formula, source, core-level binding energy [eV]
"CdO (3d5/2, for Cd)", experimental, 405
"La2O3 (3d3/2 main line, relative to vacuum, for La)", experimental, 857.2
"C3N4 (graphitic (g-C3N4), 1s, sp2 N in C-N=C, for N)", experimental, 398.6
"Sn3O4 (powder, triclinic, 3d3/2, Sn2+ component, C 1s at 284.8 eV, for Sn)", experimental, 494.74
"NiO (2p3/2, for Ni)", experimental, 854
"W2N (film, fcc, 4f7/2, in W-Si-N film with 2.6 at.% Si, for W)", experimental, 32.8
"TiO2 (I41/amd, film, anatase, 1s, C 1s reference at 285.0 eV, for O)", experimental, 530
"Ni (2p1/2, for Ni)", experimental, 870.8
"KNO3 (2p3/2, C 1s = 285.0 eV reference, for K)", experimental, 293
"ZnS (F-43m, film, zincblende, Zn 2p3/2, for Zn)", experimental, 1022.2
"Se (3d5/2, for Se)", experimental, 54.64
"As20Sb20S60 (amorphous, film, 4d, after 532 nm laser illumination, C 1s at 284.6 eV, for Sb)", experimental, 33.55
"Tm (4d, unresolved, for Tm)", experimental, 180
"HfO2 (film, O 1s, thin film on Ge, scale calibrated to Ge 3d at 29.4 eV, for O)", experimental, 529.5
"Os (4s1/2, for Os)", experimental, 655
"SiO2 (amorphous, film, Si 2p, photooxidised layer about 1 nm thick on oxidised polyimide, for Si)", experimental, 103.6
"Rb (2p3/2, for Rb)", experimental, 1806.2
"WSe2 (monolayer, 4f7/2, on sapphire, for W)", experimental, 32.8
"Ag (film, 3d5/2, in plasma-sprayed Ag/Al coating on wood, for Ag)", experimental, 367.9
"BN (hexagonal, 1s, laser-ablation product containing flakes, for B)", experimental, 190.2
"Cu3AsS4 (Pmn21, enargite, As 3d5/2, lower-energy of two fitted components, natural mineral surface, for As)", experimental, 42.3
"KI (4p, for I)", experimental, 123.1
"Pb (4d3/2, for Pb)", experimental, 434.2
"MoO3 (3d5/2, for Mo)", experimental, 232.65
"Er (5s, multiplet split, for Er)", experimental, 50.6
"SiO2 (2p, referenced to adventitious C 1s at 284.9 eV, for Si)", experimental, 102.9
"Cr (2p3/2, relative to Fermi level, for Cr)", experimental, 574.1
"Mo0.85Re0.15S2 (3d5/2, Mo adjacent to a Re atom, for Mo)", experimental, 229.4
"SbSI ((110) face, 2p3/2, C 1s at 284.5 eV, for S, 293 K)", experimental, 161
"FeS1.6Se0.4 (powder, 2p1/2, bulk disulfide, for S)", experimental, 163.9
"V2O5 (V 2p3/2, for V)", experimental, 517.6
"Si3N4 (powder, N 1s, NSi3 component, as-received powder, for N)", experimental, 397.18